Reported measurements

SiC (P63mc, film, 4H, likely acceptor, for Cr) | experimental | defect level below the conduction band 0.74 eV
Ge (donor, rounded value given jointly for P, As and Sb, for As) | experimental | defect level below the conduction band 0.01 eV